When OsOF5 (from susceptibility at room temperature, for Os, 298 K) is measured, the effective paramagnetic moment is 1.45 μB.